## W (initial differential heat, zero-coverage limit, for NH3)
Measured results
heat of adsorption: 72 kcal/mol

## Ni (film, low coverage, pure well-annealed films, for CO)
Measured results
heat of adsorption: 30 kcal/mol